| composition | linear thermal expansion coefficient [10⁻⁶/K], lab-measured |
|---|---|
| KBr | 40 |
| LiYF4 (Nd-doped laser crystal, along a) | 13 |
| LiAlSiO4 (ceramic, β-eucryptite, sample Li5, 298 to 873 K) | -7.3 |
| Ta (99.5% pure) | 6.5 |
| Fe3Si (1143 to 1343 K) | 11 |
| Cu (polycrystal, oxygen-free high-conductivity, annealed) | 17 |
| Ni3Sn4 (monoclinic) | 14 |
| Nb (bcc, 273 to 373 K) | 7 |
| ThO2 (1273 K) | 9.7 |
| FeS (pyrrhotite, in the basal plane) | 32 |
| PbTiO3 (800 K) | 8.3 |
| TiO2 (in the basal plane, 300 K) | 7.4 |
| Cu (298 to 673 K) | 18 |
| Au0.267Ag0.733 (293 to 1073 K) | 20 |
| Fe3Al | 12 |
| RbHSO4 (along c, 300 K) | 70 |